formula & method & density [g/cm³] \\
\hline
RbCoF3 (perovskite) & experiment & 4.8 \\